Ge2Sb2Te5 (amorphous, film, approximate, from dispersion fit, ellipsometry and optical absorption) by measurement -> optical gap 0.7 eV
HfO2 (film, spectroscopic ellipsometry) by measurement -> optical gap 5.31 eV
CoGa2O4 (melt-grown bulk, ellipsometry) by measurement -> optical gap 3.55 eV
Sn1.11S (Pnma, film, herzenbergite, orthorhombic, direct Tauc plot; sulfur-deficient film heated at 300 C, Tauc plot) by measurement -> optical gap 1.49 eV
Sr0.895La0.07TiO3 (Tauc plot assuming direct gap, UV-Vis diffuse reflectance) by measurement -> optical gap 3.41 eV
ZnO (film, undoped, sputtered at 275 C, optical absorption) by measurement -> optical gap 3.3 eV
Dy2S3 (I-43d, γ, Th3P4-defect structure, optical absorption edge) by measurement -> optical gap 3.0 eV
WS2 (R3m, 3R) by measurement -> optical gap 2.07 eV
CdO (direct) by measurement -> optical gap 2.5 eV
CdO (film, 3e+20 carriers per cm³, direct transition, degenerate n-type sputtered film, photoresponse short-wavelength cut-off) by measurement -> optical gap 2.3 eV
Zn0.95Co0.05O (film, wurtzite, direct, film on glass deposited at 450 °C, optical transmittance fit) by measurement -> optical gap 3.05 eV
ZnTe (300 K) by measurement -> optical gap 2.25 eV
CuFeS2 (chalcopyrite, optical absorption) by measurement -> optical gap 0.53 eV
AgInO2 (film, delafossite, Sn-doped, n-type, approximate) by measurement -> optical gap 4.1 eV
CuGaSe2 (film, direct) by measurement -> optical gap 1.67 eV
PbTe (300 K) by measurement -> optical gap 0.29 eV
BaTaO2N (powder, perovskite, diffuse reflectance) by measurement -> optical gap 1.8 eV
CuGaSSe (temperature not clearly stated, probably 77 K, absorption) by measurement -> optical gap 1.92 eV
InN (P63mc, film, 7.5e+18 carriers per cm³, wurtzite, n-type, absorption edge at Fermi wave vector, includes Burstein-Moss shift, spectroscopic ellipsometry, in the basal plane) by measurement -> optical gap 0.79 eV
ZnO (film, degenerately Al-doped (2 wt% Al2O3 target), sputtered at 2.19 W/cm2, -72 V bias, Tauc plot from transmittance) by measurement -> optical gap 3.57 eV
In2O3 (film, direct allowed, 74.3 nm thick, O2 pressure 19E-5 mbar, annealed at 300 C, Tauc plot) by measurement -> optical gap 3.71 eV
AlSb (absorption edge, optical absorption) by measurement -> optical gap 1.62 eV
P (monolayer, phosphorene (black phosphorus), monolayer on SiO2/Si, excitonic emission peak, photoluminescence peak, 263 K) by measurement -> optical gap 1.75 eV
CdO (polycrystal, indirect, Burstein-shifted, electron concentration 0.9 to 1.6e20 cm-3, photocurrent quantum yield spectra) by measurement -> optical gap 1.1 eV